Measured properties

Experiment gives MnO2 (ramsdellite) a unit cell of a = 4.53 Å, b = 9.27 Å, c = 2.87 Å.

Experiments find that UCo (UCo type) has a unit cell of a = 6.36 Å.

Experiment gives In2Te3 (F-43m, B3) a unit cell of a = 18.48 Å.

Experiments find that Ba2TiGe2O8 (powder, fresnoite type) has a unit cell of a = 8.68 Å, c = 5.37 Å.